Researchers measured NaBr (single vacancy mechanism, for Br) and found that its vacancy migration energy is 1.18 eV. When Au is measured, the vacancy migration energy is 0.68 eV. When NaCl (for Na) is measured, the vacancy migration energy is 0.80224 eV. When Al (Fm-3m, fcc, monovacancy, from mono- and divacancy analysis of self-diffusion) is measured, the vacancy migration energy is 0.72 eV. When Ag0.67Zn0.33 (α) is measured, the vacancy migration energy is 0.54 eV. When Si (isolated vacancy, after 1.5 MeV electron irradiation at 40 K, for Si) is measured, the vacancy migration energy is 0.33 eV. When NaCl (Fm-3m, NaCl structure, enthalpy, for Na) is measured, the vacancy migration energy is 0.66 eV. Researchers measured BaF2 (Fm-3m, fluorite, for F) and found that its vacancy migration energy is 0.57 eV. When Fe is measured, the vacancy migration energy is 0.76 eV. Researchers measured LaCoO3 (perovskite, for O) and found that its vacancy migration energy is 0.78 eV. Researchers measured Ag (Fm-3m, fcc, deduced from annealing stage III after irradiation) and found that its vacancy migration energy is 0.66 eV. When Si (simple vacancy, approximate value) is measured, the vacancy migration energy is 0.33 eV.